As measured, Na6Co3B2P5O21Cl(H2O) (orthorhombic) is found to have a unit cell of a = 14.064 Å, b = 9.881 Å, c = 14.001 Å.
As measured, (UO2)(SO4)(H2O)3.5 (monoclinic C2/c) is found to have a unit cell of a = 13.7 Å, b = 10.79 Å, c = 11.91 Å.
Cs2SeCl6 (Fm-3m, K2PtCl6 type (J1_1)) was studied experimentally, and its unit cell equals a = 10.28 Å.
LiIO3 (P63, α, 298 K) was studied experimentally, and its unit cell equals a = 5.482 Å, c = 5.171 Å.
LaZn11 (I41/amd, powder, BaCd11 type) was studied experimentally, and its unit cell equals a = 10.68 Å, c = 6.87 Å.
VOSO4(H2O)6 (triclinic cell, 120 K) was studied experimentally, and its unit cell equals a = 6.19 Å, b = 7.471 Å, c = 10.1 Å.
As measured, SbNbO4 (high-temperature form, Pnan setting, 963 K) is found to have a unit cell of a = 5.613 Å, b = 4.955 Å, c = 11.86 Å.
As measured, ZrSi (orthorhombic) is found to have a unit cell of c = 5.301 Å.
Sr(Cr0.5U0.5)O3 ((NH4)3FeF6 type) was studied experimentally, and its unit cell equals a = 8.09 Å.
As measured, NH4MnF4(H2O)2 is found to have a unit cell of a = 11.986 Å, b = 6.276 Å, c = 10.382 Å.
As measured, Mn3ZnN (Pm-3m, Mn4N type, 293 K) is found to have a unit cell of a = 3.902 Å.
PdO (P42/mmc, tetragonal, 493 K) was studied experimentally, and its unit cell equals a = 3.053 Å, c = 5.352 Å.
As measured, K(VO2)(HPO4) is found to have a unit cell of a = 6.755 Å, b = 9.103 Å, c = 17.081 Å.
RbCs2C60 (298 K) was studied experimentally, and its unit cell equals a = 14.6 Å.
Ta44Co6Al36C14 (Fd-3m, eta (filled Ti2Ni type)) was studied experimentally, and its unit cell equals a = 11.56 Å.
As measured, ICl3 (triclinic cell containing one I2Cl6) is found to have a unit cell of a = 5.71 Å, b = 10.88 Å, c = 5.48 Å.
FePS3 was studied experimentally, and its unit cell equals a = 5.947 Å, b = 10.3 Å.
As measured, Ca54Si16Al2MgO90 (M3) is found to have a unit cell of a = 33.08 Å, b = 7.07 Å, c = 18.56 Å.
Ag4SiO4 was studied experimentally, and its unit cell equals a = 6.74 Å, b = 9.24 Å, c = 5.82 Å.
SrCO3 (rhombohedral (high-temperature), hexagonal axes, 1193 K) was studied experimentally, and its unit cell equals a = 5.092 Å, c = 9.53 Å.
As measured, Nb3Sn (Pm-3n, A15, 1.7 um layers in multifilamentary Cu-Sn composite wire) is found to have a unit cell of a = 5.28 Å.
As measured, CaGa2S4 (orthorhombic) is found to have a unit cell of a = 20.09 Å, b = 20.09 Å, c = 12.11 Å.
As measured, Rb0.75Mn0.75Ti1.25O4 is found to have a unit cell of a = 3.934 Å, b = 15.918 Å, c = 2.933 Å.
As measured, CuAl2 (C1 deformed into tetragonal, metastable) is found to have a unit cell of a = 5.71 Å.
Cu0.46Nb6S2.54 (Ta2P type) was studied experimentally, and its unit cell equals a = 11.613 Å, b = 14.434 Å, c = 3.395 Å.
As measured, NaCa2.5Al6Si12O36(H2O)18 (R-3m, levyne) is found to have a unit cell of a = 13.35 Å, c = 22.9 Å.
As measured, Mn (β, cubic, 20 atoms per cell) is found to have a unit cell of a = 6.29 Å.
As measured, Ag2HgSnS4 (wurtzite-stannite) is found to have a unit cell of a = 8.207 Å.
NaCrS2 (R-3m, α-NaFeO2 type, hexagonal axes) was studied experimentally, and its unit cell equals a = 3.549 Å.
Pr2Ba4Cu7O15 (247, O15-delta) was studied experimentally, and its unit cell equals a = 3.892 Å, b = 3.902 Å, c = 50.81 Å.
SnBi4Te7 (trigonal) was studied experimentally, and its unit cell equals c = 23.98 Å.
Fe4N (γ') was studied experimentally, and its unit cell equals a = 3.789 Å.